Values from experiment

compound & method & second-harmonic coefficient [pm/V] \\
\hline
GaSe (d22) & experiment & 54 \\
KNbO3 (at 852 nm, d32, absolute measurement) & experiment & 11 \\
LiGaTe2 (at 4500 nm, d36) & experiment & 43 \\
BaB2O4 (at 1064 nm, d112) & experiment & 2.3 \\
LiNbO3 (d22) & experiment & 2.1 \\
GaP (cubic, d14) & experiment & 37 \\
LiNbO3 (d33) & experiment & -27 \\
NH4H2PO4 (at 694.3 nm, tetragonal, d14) & experiment & 0.48 \\
MgBaF4 (at 1064.2 nm, d31, sign undetermined, measured relative to KDP) & experiment & 0.022 \\
KH2PO4 (at 1060 nm, d36) & experiment & 0.43 \\
Gd2(MoO4)3 (at 1064 nm, d15) & experiment & 3 \\
LiNbO3 (at 1313 nm, d33, absolute value, congruent (Li/Nb = 0.946)) & experiment & 20 \\
GaAs (d14, electronic part derived from Raman data) & experiment & 140 \\
BaTiO3 (d33, visible region) & experiment & 6.8 \\
NH4H2PO4 (at 1060 nm, d14 (xyz)) & experiment & 0.55 \\
KNbO3 (at 1060 nm, d33) & experiment & -20 \\
CsH2AsO4 (d36) & experiment & 0.4 \\
BaTiO3 (d33) & experiment & -7.1 \\
TeO2 (paratellurite, d14) & experiment & 0.39 \\
LiIO3 (P63, at 1060 nm, d14) & experiment & 0.3 \\
KNbO3 & experiment & -20 \\
Ba2NaNb5O15 (at 1064.2 nm, chi(2)zzz, equal to 2 d33) & experiment & -40 \\
KH2PO4 (at 1060 nm, d36) & experiment & 0.44 \\
GaAs (F-43m, zincblende, d14, mid-IR reference value) & experiment & 94 \\
K2La(NO3)5(H2O)2 (d33, sign undetermined) & experiment & 0.13 \\
Gd2(MoO4)3 (at 1064 nm, d31, mm2 phase) & experiment & -2.5 \\
CsB3O5 (at 1064.2 nm, d14, measured relative to d22 of BBO) & experiment & 1.1 \\
KH2PO4 (at 1060 nm, d25) & experiment & 0.39 \\
LiNbO3 (at 1150 nm, d22) & experiment & 2.6 \\
CsH2AsO4 (at 1064 nm, d36) & experiment & 0.4 \\
BaMgF4 (d32) & experiment & 0.033 \\
KNbO3 (at 852 nm, d32) & experiment & 11 \\